Measured properties

| formula | ferroelectric Curie temperature [K], experimental |
|---|---|
| Ca9.5Y0.667(PO4)7 (whitlockite type, noncentrosymmetric to centrosymmetric transition) | 1043 |
| KNbO3 (perovskite) | 707 |
| RbHSO4 | 265 |
| GeTe (rocksalt to rhombohedral transition) | 650 |
| GdFeO3 (orthorhombic perovskite, magnetically induced, at Gd ordering) | 2.5 |
| LiNH4SO4 (Pna21, II (Pn2_1a), upper transition, paraelectric Pnma to polar Pn2_1a, first order; polar phase lost again below 285 K) | 460 |
| SnTe (approximate; cubic NaCl to rhombohedral transition) | 100 |
| Ca3(PO4)2 (whitlockite type, noncentrosymmetric to centrosymmetric transition) | 1203 |
| Pb(Mg0.3333Nb0.6667)O3 (relaxor, after poling by external field) | 225 |
| BaTiO3 (highest of three listed transitions) | 406 |
| Ba2KNb3.25Ta1.75O15 (tungsten bronze) | 230 |
| TbMnO3 (perovskite, onset of cycloidal spin order, polarisation along c, along c) | 28 |